Measured properties

Si (N-doped Czochralski, Lo-Hi annealed, wafer bulk with oxygen precipitates, 400 uN load) | experimental | nanoindentation hardness 12.3 GPa